Experimental results

By experiment, one obtains for Fe3Al (cubic, cF16) a unit cell of a = 5.793 Å. Measurements on Bi2Sr2CaCu2O8 (2212) yield a unit cell of c = 30.6 Å. By experiment, one obtains for CuFe2S3 (isocubanite, cubic) a unit cell of a = 5.303 Å. Measurements on CaGa2 (P6/mmm, C32) yield a unit cell of a = 4.325 Å, c = 4.327 Å. Measurements on Li7Ge3PS12 (cubic) yield a unit cell of a = 9.802 Å. By experiment, one obtains for HgSe a unit cell of a = 6.08 Å. Measurements on La0.75Li0.5Al11.75O19 (P63/mmc, powder, magnetoplumbite) yield a unit cell of a = 5.566 Å, c = 21.961 Å. Measurements on K0.9Ni3S4 (orthorhombic layered, made by anodic oxidation, vacuum dried) yield a unit cell of a = 4.81 Å, b = 8.68 Å, c = 13.08 Å. Measurements on Mn3Fe2Ge3O12 (Ia-3d, garnet) yield a unit cell of a = 12.087 Å. Measurements on NaNbO3 (tetragonal perovskite, 698 K) yield a unit cell of a = 7.856 Å, c = 15.712 Å. Measurements on YBa2Cu3O6.53 (orthorhombic 123) yield a unit cell of a = 3.84 Å, b = 3.88 Å, c = 11.75 Å. By experiment, one obtains for CsN3 (body-centred tetragonal) a unit cell of c = 8.04 Å. Measurements on P (black, orthorhombic) yield a unit cell of a = 3.31 Å, b = 4.38 Å, c = 10.5 Å. By experiment, one obtains for ZrV0.5Co1.5 (P63/mmc, MgZn2 type) a unit cell of a = 4.982 Å, c = 8.114 Å. Measurements on Ni58.3P12.4Sn29.3 (P63/mmc, Ni3Sn2 HT, InNi2 type, composition by EDX/WDS, annealed at 850 C) yield a unit cell of a = 3.911 Å, c = 5.196 Å. By experiment, one obtains for Sn3O2SO4 (orthorhombic) a unit cell of a = 5.02 Å, b = 13.8 Å, c = 15.43 Å. By experiment, one obtains for NbN (Fm-3m, rock-salt) a unit cell of a = 4.419 Å. Measurements on ZnFeMnO4 (spinel) yield a unit cell of a = 8.494 Å. By experiment, one obtains for Rb a unit cell of a = 5.585 Å. Measurements on HgIn2Te4 (tetragonal, chalcopyrite type) yield a unit cell of a = 6.174 Å. Measurements on Ni46.4Mn32.3Ga21.3 (non-modulated tetragonal martensite (NM), cubic parent-phase (L21) axes) yield a unit cell of a = 5.517 Å, c = 6.562 Å. By experiment, one obtains for Rh17Ge22 (I-42d, tetragonal) a unit cell of a = 5.6 Å, c = 78.45 Å. By experiment, one obtains for KNbO2F (Pm-3m, cubic perovskite) a unit cell of a = 4.023 Å. Measurements on Cu3SbS4 (famatinite, tetragonal) yield a unit cell of a = 5.384 Å, c = 10.77 Å. By experiment, one obtains for (SnSe)1.15(V1.28Se2)6 (film) a unit cell of c = 42.28 Å. Measurements on KAlSi3O8 (sanidine, monoclinic) yield a unit cell of a = 8.6 Å, b = 13.03 Å, c = 7.18 Å. Measurements on Ba22Mn10Zn10Fe144O258 (P63/mmc, 70Hb) yield a unit cell of c = 168.6 Å. Measurements on Ca10.5(P0.2V0.8O4)7 (R3c, powder, whitlockite-type) yield a unit cell of a = 10.712 Å, c = 37.76 Å. Measurements on H2O (F-43m, ice Ic (cubic), 143 K) yield a unit cell of a = 6.35 Å. By experiment, one obtains for Sn (gray) a unit cell of a = 6.473 Å. Measurements on BaMnO3 (P63/mmc, 4H) yield a unit cell of a = 5.638 Å, c = 9.224 Å. By experiment, one obtains for Ba(Sr0.5U0.5)O3 (Fm-3m, (NH4)3FeF6 type) a unit cell of a = 8.84 Å.